Reported measurements

Experiments find that BeO (hexagonal, 298 K) has an elastic constant C11 of 470 GPa.
Experiments find that GeO2 (amorphous, 300 K) has an elastic constant C11 of 52 GPa.
Experiment gives Pb (adiabatic, 293 K) an elastic constant C11 of 50 GPa.
Experiment gives NaCl (298 K) an elastic constant C11 of 49 GPa.
Experiments find that Pu0.98Ga0.02 (Fm-3m, δ (fcc), 0.6 wt% Ga, from phonon dispersion slopes near zone centre) has an elastic constant C11 of 35 GPa.
Experiment gives UO2 an elastic constant C11 of 395 GPa.
Experiment gives Mn2SiO4 (700 K) an elastic constant C11 of 244 GPa.
Experiment gives CdIn2S4 (spinel, 300 K) an elastic constant C11 of 122 GPa.
Experiments find that LiNbO3 (constant electric field) has an elastic constant C11 of 202 GPa.
Experiments find that NH4Br (solid, 293 K) has an elastic constant C11 of 34 GPa.
Experiments find that Al70Pd24Mn6 (icosahedral quasicrystal, 298 K) has an elastic constant C11 of 220 GPa.
Experiment gives TeO2 (paratellurite, 298 K) an elastic constant C11 of 56 GPa.